- NH4NdP4O12: monoclinic angle β (lab-measured) 110.34 °
- Tm5S7: monoclinic angle β (lab-measured) 104.82 °
- K2Cr4O13: monoclinic angle β (lab-measured) 93 °
- NdBr3(H2O)6 (monoclinic): monoclinic angle β (lab-measured) 93.515 °
- FeWO4 (wolframite, 298 K): monoclinic angle β (lab-measured) 90 °
- In2Te5 (monoclinic): monoclinic angle β (lab-measured) 92.05 °
- Tl6As15S25 (imhofite): monoclinic angle β (lab-measured) 108.28 °
- CuPb6Te4O18(OH)2 (housleyite, monoclinic): monoclinic angle β (lab-measured) 95.547 °
- Cu2(OH)AsO4 (olivenite): monoclinic angle β (lab-measured) 90.1 °
- CaAl4O7 (grossite): monoclinic angle β (lab-measured) 107 °
- KAlSi3O8 (high sanidine, monoclinic): monoclinic angle β (lab-measured) 115.98 °
- FeAsS (arsenopyrite, B-centred pseudo-orthorhombic eight-molecule cell): monoclinic angle β (lab-measured) 90 °
- NaVO3 (α, monoclinic): monoclinic angle β (lab-measured) 108.21 °
- Mg2P2O7(H2O)2: monoclinic angle β (lab-measured) 94.37 °
- KNbO3 (monoclinic): monoclinic angle β (lab-measured) 90.1 °
- NiPS3 (monoclinic): monoclinic angle β (lab-measured) 107.1 °
- Fe11S12 (pyrrhotite): monoclinic angle β (lab-measured) 101.3 °
- Cu(NO3)2(H2O)2.5: monoclinic angle β (lab-measured) 93.764 °
- Na3Mg(PO4)(CO3) (bradleyite): monoclinic angle β (lab-measured) 90.5 °
- K2Mg(SO4)2(H2O)6 (picromerite): monoclinic angle β (lab-measured) 104.8 °
- KH2P: monoclinic angle β (lab-measured) 120.5 °
- CsV2O5 (monoclinic): monoclinic angle β (lab-measured) 90.65 °
- Ca4LaO(BO3)3: monoclinic angle β (lab-measured) 101.43 °
- SrCrO4 (monazite type): monoclinic angle β (lab-measured) 103.08 °
- Bi6Zn2Ta4O21 (L-BZT, low-temperature β, monoclinic zirconolite type): monoclinic angle β (lab-measured) 100.38 °
- SnI2: monoclinic angle β (lab-measured) 92 °
- Y2SiO5 (monoclinic C): monoclinic angle β (lab-measured) 122.2 °
- Pb3Bi2S6 (xilingolite): monoclinic angle β (lab-measured) 92.2 °
- NaCu2(SO4)2(OH)(H2O) (natrochalcite): monoclinic angle β (lab-measured) 118.7 °
- Th2N2(NH) (powder, monoclinic): monoclinic angle β (lab-measured) 92.2 °
- MoOCl2 (MoOCl2 type): monoclinic angle β (lab-measured) 104.8 °
- Cd(OH)Br (α-Cu(OH)Cl type): monoclinic angle β (lab-measured) 111.8 °